Laboratory data

formula, source, density [g/cm³]
LiGaGe2S6 (orthorhombic), experimental, 2.9827
"NaAlSi3O8 (albite (low), 293 K)", experimental, 2.62
"ZrB2 (P6/mmm, C32, experimental, not X-ray)", experimental, 6
"H2O (hexagonal ice, 273 K)", experimental, 0.9168
"Np (α, 293 K)", experimental, 20.45
W (initial density of shock-test samples), experimental, 19.17
"FeB (orthorhombic, theoretical density)", experimental, 6.73
"KAlP2O7 (monoclinic, experimental density)", experimental, 2.923
Y2(SO4)3(H2O)8 (directly measured density), experimental, 2.5
Y2S3, experimental, 3.87
Sr(MnO4)2(H2O)3 (298 K), experimental, 2.75
"Tm6FeGe2S14 (hexagonal, calculated from lattice parameters)", experimental, 5.933
"Li2In2GeSe6 (monoclinic, X-ray density)", experimental, 4.642
"PtS (P42/mmc, cooperite, calculated from X-ray cell)", experimental, 10.2
Zn3(PO4)2(H2O)4 (hopeite), experimental, 3.05
Sn (technically pure), experimental, 7.3